In the laboratory, VCl3 (powder, FeCl3 type) shows a unit cell of a = 6.01 Å.
According to lab measurements, PdSe2 (distorted pyrite-type orthorhombic) has a unit cell of c = 7.65 Å.
In the laboratory, Bi2Sr2CaCu2O8 (orthorhombic, unspecified oxygen excess) shows a unit cell of c = 30.874 Å.
In the laboratory, NH4ClO4 (F-43m, cubic KClO4 type, form stable above 240 C) shows a unit cell of a = 7.7 Å.
In the laboratory, NaLi2PO4 (nalipoite) shows a unit cell of a = 6.884 Å, b = 9.976 Å, c = 4.927 Å.
According to lab measurements, Rb4C60 (I4/mmm, body-centered tetragonal) has a unit cell of a = 11.96 Å, c = 11.04 Å.
According to lab measurements, Mn2B (tetragonal) has a unit cell of a = 5.148 Å, c = 4.208 Å.
In the laboratory, Sn (gray, 293 K) shows a unit cell of a = 6.49 Å.
According to lab measurements, Ni0.4Zn0.6Fe2O4 (Fd-3m, powder, spinel) has a unit cell of a = 8.403 Å.
According to lab measurements, Yb2O3 (Ia-3, D5_3 (bixbyite type)) has a unit cell of a = 10.41 Å.
According to lab measurements, KNO3 (I, pseudohexagonal indexing, 406 K) has a unit cell of a = 5.42 Å, c = 19.33 Å.
In the laboratory, AlOOH (boehmite) shows a unit cell of a = 3.69 Å, b = 12.2 Å, c = 2.86 Å.
According to lab measurements, Nb2O5 (low form, pseudohexagonal orthorhombic) has a unit cell of a = 6.16 Å, b = 3.65 Å, c = 3.94 Å.
According to lab measurements, ThRhGa (P-62m, Fe2P type, along c) has a unit cell of c = 4.044 Å.
According to lab measurements, AlO(OH) (boehmite, Amam setting) has a unit cell of c = 2.85 Å.
According to lab measurements, Ga (orthorhombic) has a unit cell of a = 4.517 Å, b = 4.511 Å, c = 7.645 Å.